Values from experiment

Measurements on ZnSb2O6 (ordonezite) yield a density of 6.6 g/cm³.

By experiment, one obtains for Tl5Sb5As8S22 (P21/c, rebulite, measured specific gravity) a density of 4.8 g/cm³.

By experiment, one obtains for CdAl2Te4 (defect chalcopyrite structure uncertain) a density of 5.1 g/cm³.

Measurements on LiCaAlF6 (P-31c, Cr3+-doped laser crystal) yield a density of 3 g/cm³.

Measurements on Pu3In (Pm-3m, powder, AuCu3 type, incompletely ordered) yield a density of 13 g/cm³.

By experiment, one obtains for AgCd2GaSe4 (orthorhombic wurtzite superstructure, calculated from lattice parameters) a density of 5.8 g/cm³.

Measurements on AgFe2S3 (sternbergite, 298 K) yield a density of 4.3 g/cm³.

Measurements on ZrCl4 (P2/c, monoclinic) yield a density of 2.8 g/cm³.

Measurements on HoN (cubic, theoretical) yield a density of 10 g/cm³.

Measurements on Al2SiO4F1.89(OH)0.11 (topaz, natural, 19.50% F, 0.57% water) yield a density of 3.6 g/cm³.

Measurements on TeO2 (amorphous, vitreous) yield a density of 5.1 g/cm³.

By experiment, one obtains for Yb2RuH6 (Fm-3m, H6RuSr2 type) a density of 7.7 g/cm³.

By experiment, one obtains for (Mg0.93Fe0.07)2SiO4 (forsterite) a density of 3.3 g/cm³.

By experiment, one obtains for KPb2(CO3)2F (P63/mmc) a density of 5.8 g/cm³.

Measurements on Li2CeP2 (hexagonal, X-ray density) yield a density of 3.5 g/cm³.

By experiment, one obtains for Pb4O2(OH)2(SO4) (kennygayite, triclinic, calculated from X-ray cell) a density of 7.1 g/cm³.

By experiment, one obtains for LiI (Eu-doped scintillator) a density of 4.1 g/cm³.

By experiment, one obtains for Hg0.6Tl0.4Ba2Ca2Cu3O8 (ceramic, Hg-1223, tetragonal, X-ray density, nominal composition, excess oxygen) a density of 6.2 g/cm³.

Measurements on FeO(OH) (lepidocrocite, specific gravity of mineral) yield a density of 4 g/cm³.

By experiment, one obtains for Rb2CrO4 (orthorhombic) a density of 3.5 g/cm³.

Measurements on CsPr(SO4)2 (Pnna, orthorhombic, directly measured density) yield a density of 4.2 g/cm³.

By experiment, one obtains for Ca2PbSi3O9 (margarosanite) a density of 4.3 g/cm³.

Measurements on Mo (specific gravity relative to water at 4 C) yield a density of 10 g/cm³.

By experiment, one obtains for CaC2 (I4/mmm, tetragonal, CaC2 type) a density of 2.2 g/cm³.

By experiment, one obtains for Th(SO4)2(H2O)9 (monoclinic) a density of 2.8 g/cm³.

By experiment, one obtains for CaF2 (80 K) a density of 3.2 g/cm³.

Measurements on CdAl2Te4 (I-4, defect chalcopyrite, structure uncertain) yield a density of 5.1 g/cm³.

By experiment, one obtains for TiB2 (ceramic, commercial armor ceramic) a density of 4.5 g/cm³.

By experiment, one obtains for Fe3O4 (magnetite, specific gravity, rounded to one figure) a density of 5 g/cm³.

By experiment, one obtains for NaBr(H2O)2 (monoclinic) a density of 2.2 g/cm³.

Measurements on Mo (293 K) yield a density of 10 g/cm³.

By experiment, one obtains for Mg6Al2(CO3)(OH)16(H2O)4 (hydrotalcite) a density of 2 g/cm³.